Values from experiment

| compound | electronic permittivity, lab-measured |
|---|---|
| MoO3 (α, from fit of IR dielectric function, along [100]) | 5.78 |
| AlP (F-43m, zincblende) | 7.54 |
| GaAs (F-43m, zincblende, 300 K) | 10.1 |
| HfO2 | 4 |
| GaAs | 10.91 |
| PbTe (low temperature) | 32.8 |
| Bi2Te3 (in the basal plane) | 85 |
| GaN (P63mc, wurtzite, in the basal plane, 300 K) | 5.2 |
| AgBr (Fm-3m, rock salt) | 5 |
| ZrO2 (tetragonal, orientation average) | 4.2 |
| C (Fd-3m, diamond) | 5.76 |
| AgGaS2 (in the basal plane) | 5.9 |